- Y2O3 (film, at 1500 nm, indicative, varies with preparation): refractive index (measured) 1.8
- Tb3Ga5O12 (at 570 nm, 300 K): refractive index (measured) 2
- Cu(UO2)2(PO4)2(H2O)8 (at 425 nm, torbernite, air dried to 8 H2O, along c): refractive index (measured) 1.6
- MgF2 (at 589 nm, tetragonal, in the basal plane, 298 K): refractive index (measured) 1.4
- LiRbPt(CN)4(H2O)3 (at 589 nm, greatest principal value): refractive index (measured) 1.9
- BiVO4 (Pbcn, at 671 nm, pucherite, greatest principal value): refractive index (measured) 2.5
- TlCl (long-wavelength limit, n infinity): refractive index (measured) 2.2
- NaPO3 (at 589 nm, middle principal value): refractive index (measured) 1.5
- Ba2Na4CeFeNb2Si8O28(H2O)5 (at 589 nm, ilimaussite, along c): refractive index (measured) 1.7
- Mg4(CO3)3(OH)2(H2O)3 (at 589 nm, hydromagnesite, anisotropic crystal): refractive index (measured) 1.5
- NaHSO3 (at 589 nm, greatest principal value, 298 K): refractive index (measured) 1.7
- Mg3Si2O5(OH)4 (at 589 nm, antigorite, single listed value): refractive index (measured) 1.6